Experimental results

CdS was studied experimentally, and its zone-centre TO phonon equals 242 cm⁻¹.